By experiment, one obtains for SnF4 (tetragonal) a melting point of 442 °C.